Reported measurements

composition & method & unit cell \\
\hline
Sm0.7Tm0.3S (film, polycrystalline film, metallic golden state, x approximate) & experiment & a = 5.86 Å \\
GdCo4Cu & experiment & a = 4.98 Å, c = 4 Å \\
(SmS)1.19TaS2 (misfit layer, SmS layer subcell) & experiment & b = 5.56 Å \\
Ce0.245In0.26Au0.495 (Im-3m, powder, W type, disordered cubic subcell, annealed at 500 C) & experiment & a = 3.54 Å \\